When Cr (atomisation energy) is measured, the cohesive energy is 397 kJ/mol.
When Ni (standard enthalpy of atomisation) is measured, the cohesive energy is 430.1 kJ/mol.
When Rb (heat of sublimation at 25 C, 298 K) is measured, the cohesive energy is 87.5 kJ/mol.
When V (atomisation enthalpy at 298 K, from standard state, 298 K) is measured, the cohesive energy is 514.6 kJ/mol.
When Au is measured, the cohesive energy is 370 kJ/mol.
When Mn (atomisation enthalpy at 298 K, 298 K) is measured, the cohesive energy is 283 kJ/mol.
When B (β, atomization enthalpy at 298 K, 298 K) is measured, the cohesive energy is 571.1 kJ/mol.
Researchers measured Yb (enthalpy of atomization at 298.15 K, 298.15 K) and found that its cohesive energy is 152.3 kJ/mol.
When Sb (sublimation enthalpy at 298 K, 298 K) is measured, the cohesive energy is 262.3 kJ/mol.
When Cr (atomisation enthalpy at 298 K, 298 K) is measured, the cohesive energy is 397 kJ/mol.
When Mg (enthalpy of atomisation at 298 K, 298 K) is measured, the cohesive energy is 146.89 kJ/mol.
Researchers measured Sb (standard enthalpy of atomization at 25 C, most stable form, 298 K) and found that its cohesive energy is 254 kJ/mol.
Researchers measured Mn (standard enthalpy of atomization at 25 C, most stable form, 298 K) and found that its cohesive energy is 286 kJ/mol.
When Th (standard enthalpy of atomisation) is measured, the cohesive energy is 602 kJ/mol.
Researchers measured Na (sublimation enthalpy to atoms) and found that its cohesive energy is 107.5 kJ/mol.
Researchers measured Np (atomisation enthalpy at 298 K, 298 K) and found that its cohesive energy is 465 kJ/mol.
Researchers measured Bi (standard enthalpy of atomization at 25 C, most stable form, 298 K) and found that its cohesive energy is 208 kJ/mol.
When Na (enthalpy of atomization from standard state, 298 K) is measured, the cohesive energy is 108.8 kJ/mol.
Researchers measured Ac (enthalpy of atomization at 298.15 K, 298.15 K) and found that its cohesive energy is 406 kJ/mol.
When Si (atomisation enthalpy at 25 C, 298 K) is measured, the cohesive energy is 450 kJ/mol.
When Mo (standard enthalpy of atomisation from the element's standard state, not 0 K energy) is measured, the cohesive energy is 657.5 kJ/mol.
When Al (enthalpy of formation of gas at 298 K, 298.15 K) is measured, the cohesive energy is 326.4 kJ/mol.
When Pd (standard enthalpy of atomization, 298 K) is measured, the cohesive energy is 377 kJ/mol.
When P (red, atomisation enthalpy at 298 K, 298 K) is measured, the cohesive energy is 333.9 kJ/mol.